Values from experiment

Experiment gives ZnS (for Au) an activation energy of diffusion of 1.2 eV.